By experiment, one obtains for Sn (500 K) a volume thermal expansion coefficient of 82.5 10⁻⁶/K.